Values from experiment

EuBa2Cu3O7 (orthorhombic 123) | lab-measured | unit cell a = 3.851 Å
Ti0.73Pt0.27 (Pm-3n, A15) | lab-measured | unit cell a = 5.034 Å
PbO (P4/nmm) | lab-measured | unit cell a = 3.972 Å, c = 5.018 Å
(Na0.82K0.18)2Ca(CO3)2 (intermediate hexagonal, at high temperature, between 292 and 340 C) | lab-measured | unit cell a = 10.1 Å, c = 12.75 Å
SmNi3CoB (P6/mmm, 298 K) | lab-measured | unit cell a = 5.037 Å, c = 6.936 Å
MnNi3 (cP4) | lab-measured | unit cell a = 3.58 Å
Ga2S3 | lab-measured | unit cell a = 11.094 Å, b = 6.395 Å, c = 9.576 Å
Sc2GeO5 (monoclinic, B2/b setting, unique axis c, gamma 93.5 deg) | lab-measured | unit cell a = 10.927 Å, b = 10.656 Å, c = 10.486 Å
TlSr2CaCu2O7 (powder) | lab-measured | unit cell a = 3.786 Å, c = 12.104 Å
Hg2Mn2F6S (Fd-3m, pyrochlore) | lab-measured | unit cell a = 10.955 Å
CaTiO3 (orthorhombic perovskite, setting with a as long axis, 298 K) | lab-measured | unit cell a = 7.64 Å, b = 5.44 Å, c = 5.38 Å
LaGaO3 (R-3c, high-temperature, LaAlO3 type, high-temperature phase, hexagonal axes) | lab-measured | unit cell a = 5.579 Å, c = 13.54 Å
MgSc (Pm-3m, CsCl type, in two-phase alloy with 31.7 at.% Sc) | lab-measured | unit cell a = 3.594 Å
CdGa2Se4 (I-4, defect chalcopyrite, 298 K) | lab-measured | unit cell a = 5.73 Å, c = 10.7 Å
LaNi2Si2 (I4/mmm, BaAl4 type) | lab-measured | unit cell a = 4.111 Å, c = 9.69 Å
Sm0.84Gd0.16S (gold metallic phase, as grown, before cooling, 298 K) | lab-measured | unit cell a = 5.683 Å